Experimental results

Ca2Fe5Si8O22(OH)2 (C2/m, ferrotremolite) | measured | density 3.4 g/cm³
Mn3Al2(SiO4)3 (spessartite, natural gem, from specific gravity) | measured | density 4.16 g/cm³
FeS2 (Pnnm, marcasite) | measured | density 4.887 g/cm³
Pu (monoclinic, theoretical density from unit cell, 298 K) | measured | density 19.86 g/cm³
KNaThF6 (P-3, X-ray density) | measured | density 4.987 g/cm³
Mn3Al2(SiO4)3 (spessartine garnet, mean specific gravity of gem material) | measured | density 4.16 g/cm³
LaCl3 (hexagonal) | measured | density 3.89 g/cm³
H2Mn5(PO4)4(H2O)4 (hureaulite, natural mineral, specific gravity) | measured | density 3.149 g/cm³
ZnS (F-43m, sphalerite, specific gravity, transparent natural crystal) | measured | density 4.09 g/cm³
Ar (Fm-3m, fcc, at triple point) | measured | density 1.623 g/cm³
Rb2CrO4 (orthorhombic) | measured | density 3.518 g/cm³
WB (β) | measured | density 16 g/cm³
LaCl3 (Ce-doped) | measured | density 3.86 g/cm³
BaSO4 (rhombic) | measured | density 4.5 g/cm³
CsCdHoTe3 (orthorhombic, calculated from X-ray cell) | measured | density 5.977 g/cm³
Co78P22 (amorphous) | measured | density 7.89 g/cm³